Reported measurements

Q: What Curie-Weiss temperature has been measured for LiCrO2 (R-3m, α-NaFeO2 type)?
A: -570 K.

Task: give the experimental result for NdFe4As12 (Im-3, filled skutterudite, Curie-Weiss fit between 20 and 37 K).
Answer: Curie-Weiss temperature 14 K

Q: What Curie-Weiss temperature has been measured for MnCl2 (R-3m, CdCl2 type, along c)?
A: -3.3 K.

Q: What Curie-Weiss temperature has been measured for MnBr2 (70 to 180 K)?
A: -2 K.

Q: What Curie-Weiss temperature has been measured for CsMn0.91Ni0.09F3?
A: -90 K.

Q: What Curie-Weiss temperature has been measured for EuS?
A: 19 K.

Task: give the experimental result for Fe(NH4)2(SO4)2(H2O)6.
Answer: Curie-Weiss temperature 2 K

Task: give the experimental result for K2MnCl6 (Fm-3m, powder, K2PtCl6 type).
Answer: Curie-Weiss temperature -35 K

Task: give the experimental result for PrCuSi (P6/mmm, AlB2 type).
Answer: Curie-Weiss temperature 8 K

Task: give the experimental result for Co0.02Cu0.98.
Answer: Curie-Weiss temperature -19 K

Q: What Curie-Weiss temperature has been measured for CeAg2In (Fm-3m, L2_1 (Heusler))?
A: -9 K.

Task: give the experimental result for MnAl2O4 (spinel).
Answer: Curie-Weiss temperature -143 K

Task: give the experimental result for ZnMn0.5Ga1.5O4 (spinel).
Answer: Curie-Weiss temperature -95 K

Q: What Curie-Weiss temperature has been measured for CeRh4P8Ge4 (Im-3, filled skutterudite, fitted over 100-200 K)?
A: -4.6 K.

Task: give the experimental result for LaVO3.
Answer: Curie-Weiss temperature -665 K

Task: give the experimental result for Ti0.210Ni0.290Ga0.500.
Answer: Curie-Weiss temperature 10 K

Q: What Curie-Weiss temperature has been measured for MnSn2 (I4/mcm, C16 (CuAl2 type))?
A: 175 K.

Q: What Curie-Weiss temperature has been measured for GdAg (Pm-3m, CsCl type)?
A: -70 K.

Task: give the experimental result for Nd (P63/mmc, α (dhcp), polycrystal or directional average).
Answer: Curie-Weiss temperature 3.3 K

Q: What Curie-Weiss temperature has been measured for ErAu2In (Fm-3m, L2_1 (Heusler))?
A: -4 K.

Q: What Curie-Weiss temperature has been measured for TbCu4Ag (F-43m, polycrystal, AuBe5 type)?
A: 9.5 K.

Q: What Curie-Weiss temperature has been measured for EuAl2Si2?
A: 30 K.

Task: give the experimental result for Ag5Fe3F14 (powder).
Answer: Curie-Weiss temperature -172 K

Q: What Curie-Weiss temperature has been measured for CePt2 (Fd-3m, MgCu2 type)?
A: -25 K.